Measured properties

Task: give the experimental result for Se (equilibrium melting temperature, best available value).
Answer: melting point 494.2 K

Q: What melting point has been measured for ZrO2 (I)?
A: 2988 K.

Q: What melting point has been measured for Na2Si2O5?
A: 1142 K.

Task: give the experimental result for Pu2C3 (body-centered cubic).
Answer: melting point 2322 K

Q: What melting point has been measured for HgF2 (cubic)?
A: 918 K.

Q: What melting point has been measured for KF (cubic)?
A: 1131 K.

Q: What melting point has been measured for Ba8Ga16Ge30 (Pm-3n, type-I clathrate)?
A: 1230 K.

Task: give the experimental result for CsSb (P212121).
Answer: melting point 856 K

Q: What melting point has been measured for Sm2O3?
A: 2600 K.

Q: What melting point has been measured for FNO2 (solid)?
A: 107.15 K.

Task: give the experimental result for Zr.
Answer: melting point 2116 K

Q: What melting point has been measured for TlBr?
A: 730 K.